Measured properties

K16.3Na8.3Ba75.4Nb175.4O526.2 (tetragonal tungsten bronze) | experimental | unit cell a = 12.514 Å, c = 4.017 Å
Cs (bcc) | experimental | unit cell a = 6.04 Å
SmCu0.67Ge1.33 (P6/mmm, AlB2 type) | experimental | unit cell a = 4.152 Å, c = 4.101 Å
Nd6Ga3.33S14 (Ce6Al3.33S14 type) | experimental | unit cell a = 9.9 Å, c = 6.08 Å
Th0.133La0.867O1.5665 (ψ3 (9R), approximate composition, hexagonal cell) | experimental | unit cell a = 3.966 Å, c = 28.4 Å
Zr0.6Al0.4O1.8 (powder, tetragonal, metastable solid solution, pseudo-cubic (fluorite-type) cell) | experimental | unit cell a = 5.119 Å, c = 5.262 Å
MoBe2 (P63/mmc, C14) | experimental | unit cell a = 4.434 Å, c = 7.275 Å
KCl (cubic) | experimental | unit cell a = 6.293 Å
CsCd(NO2)3 (Pm-3m, perovskite) | experimental | unit cell a = 5.39 Å
SmFeO3 | experimental | unit cell a = 5.394 Å, b = 5.592 Å, c = 7.711 Å
MnAl3 (orthorhombic) | experimental | unit cell a = 14.82 Å
FeSiF6(H2O)6 (R-3m) | experimental | unit cell a = 9.616 Å, c = 9.675 Å
YBa2Cu3O7 (orthorhombic, oxygen content close to 7) | experimental | unit cell a = 3.82 Å, b = 3.88 Å, c = 11.7 Å
Ba1.5PMo12O40(H2O)29 (Fd-3m, cubic, structure type B) | experimental | unit cell a = 23.1 Å
SrHg11 (Pm-3m, BaHg11 type) | experimental | unit cell a = 9.51 Å
BaIrO3 (polycrystal, monoclinic) | experimental | unit cell a = 10.015 Å, b = 5.748 Å, c = 15.157 Å